composition, source, optical gap [eV]
"ZnS (F-43m, powder, sphalerite, synthetic, linear extrapolation of edge, UV-Vis diffuse reflectance)", lab-measured, 3.4